Experiment gives Ba2NaNb5O15 (constant electric field) an elastic constant C33 of 135 GPa.

Experiment gives Dy an elastic constant C33 of 79 GPa.

Experiment gives NH4H2PO4 an elastic constant C33 of 34 GPa.

Experiment gives Be2SiO4 (phenacite, 298 K) an elastic constant C33 of 391 GPa.

Experiment gives NbO2 (low-temperature phase (distorted rutile), at low temperature) an elastic constant C33 of 388 GPa.

Experiment gives Gd (P63/mmc, α, close-packed hexagonal, 300 K) an elastic constant C33 of 71 GPa.

Experiment gives SiC (α) an elastic constant C33 of 565 GPa.

Experiment gives GaN (P63mc, wurtzite) an elastic constant C33 of 398 GPa.

Experiments find that Ag2Al (P63/mmc, hcp, 298 K) has an elastic constant C33 of 168 GPa.